Laboratory data

- SiO2 (at 589 nm, nonasil, mean index, guest-free microporous framework): refractive index (measured) 1.4
- GaAs (long-wavelength limit, n infinity): refractive index (measured) 3.3
- MnSO4(H2O)7 (P21/c, at 589 nm, mallardite, least principal value): refractive index (measured) 1.5
- Ni (at 589 nm, bulk sample): refractive index (measured) 1.8
- ZnS (cubic (point group -43m)): refractive index (measured) 2.4
- YAlO3 (doped with 0.7% Ce): refractive index (measured) 1.9
- K2Zn5Fe4(SO4)12(H2O)18 (Fd-3c, at 589 nm, zincovoltaite): refractive index (measured) 1.6
- ZrSiO4 (at 589 nm, middle principal value): refractive index (measured) 1.9
- Be2SiO4 (at 589 nm, phenakite, in the basal plane): refractive index (measured) 1.6
- SiC (at 1064.2 nm, in the basal plane): refractive index (measured) 2.6
- As38.7Se61.3 (amorphous): refractive index (measured) 2.8
- BaF2 (infrared): refractive index (measured) 1.4